## Ho (hexagonal)
Lab-measured results
heat capacity: 27 J/(mol K)

## Mn (mean over 0 to 100 C, 273 to 373 K)
Lab-measured results
heat capacity: 26 J/(mol K)

## K (298 K)
Lab-measured results
heat capacity: 29 J/(mol K)

## Fe2O3 (hematite)
Lab-measured results
heat capacity: 112 J/(mol K)

## NaBH4 (cubic, 298 K)
Lab-measured results
heat capacity: 87 J/(mol K)

## CaMgSi2O6 (295.98 K)
Lab-measured results
heat capacity: 166 J/(mol K)

## RbCl (298 K)
Lab-measured results
heat capacity: 51 J/(mol K)

## SiC
Lab-measured results
heat capacity: 28 J/(mol K)

## In2O3 (273 to 373 K)
Lab-measured results
heat capacity: 94 J/(mol K)

## Ti3O5 (298 K)
Lab-measured results
heat capacity: 155 J/(mol K)

## Al2Si2O5(OH)4 (kaolinite, 298 K)
Lab-measured results
heat capacity: 245 J/(mol K)

## Zn
Lab-measured results
heat capacity: 25 J/(mol K)

## C (graphite, 300 K)
Lab-measured results
heat capacity: 8.7 J/(mol K)

## PuCl3 (298 K)
Lab-measured results
heat capacity: 103 J/(mol K)

## InP (300 K)
Lab-measured results
heat capacity: 45 J/(mol K)

## Al (mean over 20-100 C, 293 to 373 K)
Lab-measured results
heat capacity: 25 J/(mol K)

## C (Fd-3m, diamond, 298 K)
Lab-measured results
heat capacity: 6.1 J/(mol K)

## MgSO4 (298 K)
Lab-measured results
heat capacity: 96 J/(mol K)

## Mg2SiO4 (300 K)
Lab-measured results
heat capacity: 119 J/(mol K)

## Cr (approximate value, 294 K)
Lab-measured results
heat capacity: 24 J/(mol K)

## Sn (288 K)
Lab-measured results
heat capacity: 26 J/(mol K)

## W
Lab-measured results
heat capacity: 26 J/(mol K)

## Ni (mean over 0-100 C, 273 to 373 K)
Lab-measured results
heat capacity: 27 J/(mol K)

## MgCl2
Lab-measured results
heat capacity: 78 J/(mol K)